According to lab measurements, AsS (C2/c, β, realgar, 298.15 K) has a heat capacity of 47 J/(mol K).
In the laboratory, PbS (298 K) shows a heat capacity of 49.43 J/(mol K).
In the laboratory, Li2SiO3 (298.15 K) shows a heat capacity of 100.48 J/(mol K).
In the laboratory, Nd (298.15 K) shows a heat capacity of 27.42 J/(mol K).
According to lab measurements, Ba(IO3)2 (298 K) has a heat capacity of 187.4 J/(mol K).
In the laboratory, C (polycrystal, graphite, average nuclear grade, 297 K) shows a heat capacity of 8.54 J/(mol K).
In the laboratory, Ho (P63/mmc, A3 (hexagonal), 298 K) shows a heat capacity of 27.15 J/(mol K).
In the laboratory, Pu (298 K) shows a heat capacity of 31.19 J/(mol K).